Values from experiment

composition & method & refractive index \\
\hline
Al2O3 (α, Ti3+-doped laser crystal) & experiment & 1.76 \\
Al (film, at 590.4 nm, evaporated in ultrahigh vacuum, unoxidized, composite data, 298 K) & experiment & 1.15 \\
Fe2(SO4)2(OH)2(H2O)7 (at 589 nm, hohmannite, Chuquicamata sample, middle principal value) & experiment & 1.643 \\
Mn3Al2(SiO4)3 (at 589 nm, spessartine garnet, approximate, purest natural gem crystals) & experiment & 1.8 \\
Na(NH4)HPO4(H2O)4 (at 589 nm, stercorite, least principal value, 298 K) & experiment & 1.439 \\
Te (at 8000 nm, in the basal plane) & experiment & 4.85 \\
Si3N4 (amorphous, at 633 nm) & experiment & 2.02 \\
Ge (at 500 nm, 298 K) & experiment & 4.388 \\